Experimental results

[lab-measured] TiO2 (I41/amd, film, anatase, indirect, doped with nominal 0.5 at.% Sm, Tauc plot): optical gap = 3.45 eV